Experimental results

- NH4H2AsO4 (I-42d, tetragonal, for As-O): bond length (experimental) 1.684 Å
- NiMn (P4/mmm, AuCu I type, for Mn-Mn): bond length (experimental) 2.63 Å
- LaMnO3 (powder, long bond of Jahn-Teller distorted octahedron, for Mn-O): bond length (experimental) 2.12 Å
- CuI (P63mc, wurtzite, average over the four bonds, for Cu-I): bond length (experimental) 2.65 Å
- K2Pd(SO3)2(H2O) (for Pd-O): bond length (experimental) 2.121 Å
- Sr1.9Ba0.1SiO4 (Pnma, α', shortest Sr-O distance, Sr(1)-O(1), for Sr-O): bond length (experimental) 2.386 Å
- Cs2As2F10O (As(2) to bridging O, for As-O): bond length (experimental) 1.68 Å
- MgAlB14 (Imma, between icosahedra, for B-B): bond length (experimental) 1.751 Å
- NaBr (for Na-Br): bond length (experimental) 2.97 Å
- CaGeO3 (perovskite, average, 12-coordinated Ca, for Ca-O): bond length (experimental) 2.65 Å
- AgO (I41/a, powder, tetragonal, Ag(III), square-planar coordination, for Ag-O): bond length (experimental) 2.03 Å
- MgPr (Pm-3m, CsCl type, for Mg-Pr): bond length (experimental) 3.36 Å